Reported measurements

Q: What density has been measured for Cu2MnAl (bcc, 298 K)?
A: 6.55 g/cm³.